Values from experiment

Measurements on Bi2O3 (γ (cubic)) yield a unit cell of a = 10.184 Å.
By experiment, one obtains for TaMn2 (P63/mmc, MgZn2 type (C14)) a unit cell of a = 4.86 Å, c = 7.94 Å.
Measurements on CsC24 (stage 2, two-layer repeat) yield a unit cell of c = 18.51 Å.
Measurements on Ca5Cd5F2(PO4)6 (apatite) yield a unit cell of c = 6.71 Å.
By experiment, one obtains for Mn2(PO4)F (triplite) a unit cell of a = 12.065 Å.
By experiment, one obtains for Ce2S3 (I-43d, γ, Th3P4 type) a unit cell of a = 8.618 Å.
By experiment, one obtains for CaCe2S4 (cubic, solid solution CaS-Ce2S3) a unit cell of a = 8.619 Å.
By experiment, one obtains for Zr2Co (tetragonal) a unit cell of a = 6.366 Å, c = 5.477 Å.
Measurements on Ti0.45Rh0.55 (NbRu type) yield a unit cell of a = 4.15 Å, b = 4.111 Å, c = 3.4 Å.
By experiment, one obtains for Si3N4 (Fd-3m, γ (cubic spinel)) a unit cell of a = 7.734 Å.
By experiment, one obtains for V3Si (Pm-3n, A15 (beta-W type)) a unit cell of a = 4.721 Å.
By experiment, one obtains for Ru4Si3 (Ru4Si3 type) a unit cell of a = 5.194 Å, b = 4.022 Å, c = 17.134 Å.
By experiment, one obtains for MgY6Si2S14 (hexagonal) a unit cell of c = 5.62 Å.
Measurements on Si (P63/mmc, 4H) yield a unit cell of a = 3.84 Å, c = 12.59 Å.
Measurements on Cu3Ba8In4N5 (orthorhombic) yield a unit cell of a = 4.078 Å, b = 12.588 Å, c = 19.804 Å.
By experiment, one obtains for Fe2Ti4O (Fd-3m, E9_3) a unit cell of a = 11.275 Å.